Reported measurements

- YVO4 (I41/amd, approximate literature average, along a): linear thermal expansion coefficient (experimental) 3 10⁻⁶/K
- HfMg(WO4)3 (orthorhombic, above 400 K, along c): linear thermal expansion coefficient (experimental) -2.9 10⁻⁶/K
- U (α, along b, 500 K): linear thermal expansion coefficient (experimental) -3 10⁻⁶/K
- Be (98.9% pure, 293 to 373 K): linear thermal expansion coefficient (experimental) 12 10⁻⁶/K
- Nb: linear thermal expansion coefficient (experimental) 8 10⁻⁶/K
- Lu (along c, 77.2 K): linear thermal expansion coefficient (experimental) 16 10⁻⁶/K
- Mn (293 to 473 K): linear thermal expansion coefficient (experimental) 23 10⁻⁶/K
- Al2O3 (ceramic, 800 K): linear thermal expansion coefficient (experimental) 8.5 10⁻⁶/K